Laboratory data

| compound | superconducting temperature [K], measured |
|---|---|
| Yb1.2Mo6Se8 (R-3, Chevrel) | 5.8 |
| Nb3Si (Pm-3n, A15) | 18 |